[experimental] BaZnF4 (at 100 MHz, along b, 298 K): static permittivity = 17